In the laboratory, Au (296.5 K) shows an elastic constant C12 of 162.98 GPa.
According to lab measurements, Ag0.98Au0.02 (294 K) has an elastic constant C12 of 93.18 GPa.
In the laboratory, Al2O3 (trigonal (-3m)) shows an elastic constant C12 of 164 GPa.
In the laboratory, LiTaO3 (constant field, 298 K) shows an elastic constant C12 of 44.1 GPa.
According to lab measurements, Al (Fm-3m, fcc) has an elastic constant C12 of 61.8 GPa.
According to lab measurements, PbS (300 K) has an elastic constant C12 of 29.8 GPa.
In the laboratory, S (α-S) shows an elastic constant C12 of 2.99 GPa.
According to lab measurements, Ag (fcc, 298 K) has an elastic constant C12 of 93.4 GPa.
In the laboratory, Pb shows an elastic constant C12 of 42.3 GPa.
According to lab measurements, Gd (hexagonal, 298 K) has an elastic constant C12 of 25 GPa.
According to lab measurements, Na2Al2Si3O10(H2O)2 (natrolite, 298 K) has an elastic constant C12 of 29.6 GPa.
In the laboratory, Ag (cubic, adiabatic, 298 K) shows an elastic constant C12 of 92 GPa.
In the laboratory, Ni (Fm-3m, fcc, 300 K) shows an elastic constant C12 of 150 GPa.